Values from experiment

Measurements on Ag3SbS3 (pyrargyrite, given as specific gravity) yield a density of 5.85 g/cm³.